Values from experiment

formula, source, activation energy of diffusion [eV]
"Ag2Te (α, for Cu)", experimental, 0.12
"Zn (dilute, for Au, along c, 588 to 688 K)", experimental, 1.3